Values from experiment

According to lab measurements, RbV(SO4)2(H2O)12 (alum) has a density of 1.9 g/cm³.
According to lab measurements, CuSeO4(H2O)5 has a density of 2.6 g/cm³.
According to lab measurements, MgO (theoretical full density) has a density of 3.6 g/cm³.
In the laboratory, KF shows a density of 2.5 g/cm³.
According to lab measurements, Mg (approximate average value, 277 K) has a density of 1.7 g/cm³.
In the laboratory, RuCl3(NH3)3 (Pmn21, fac isomer) shows a density of 2.5 g/cm³.
According to lab measurements, SrZr0.955Ti0.045O3 (theoretical density from XRD) has a density of 5.5 g/cm³.
In the laboratory, K2BaB8O14(H2O)14 (298 K) shows a density of 2 g/cm³.